Reported measurements

As measured, UO2 (Fm-3m, fluorite, adiabatic bulk modulus, 296 K) is found to have a pressure derivative of the bulk modulus of 4.68. Fe0.95O (wüstite, adiabatic, below 4.7 GPa) was studied experimentally, and its pressure derivative of the bulk modulus equals 6.1. MgO (isothermal, 298 K) was studied experimentally, and its pressure derivative of the bulk modulus equals 3.8. As measured, FeS (Pnma, MnP type, high-pressure phase, fitted to 3.6-6.4 GPa data, 298 K) is found to have a pressure derivative of the bulk modulus of 5. As measured, KCl is found to have a pressure derivative of the bulk modulus of 5.46. As measured, BaO (6-coordinated) is found to have a pressure derivative of the bulk modulus of 5.7. Mg0.9Fe0.1SiO3 (orthorhombic perovskite, isothermal, third-order Birch-Murnaghan fit, no pressure medium, 298 K) was studied experimentally, and its pressure derivative of the bulk modulus equals 3.9. As measured, H2O (ice VIII, extrapolated to zero pressure, same equation of state taken for ice VII and VIII, 100 K) is found to have a pressure derivative of the bulk modulus of 4.48.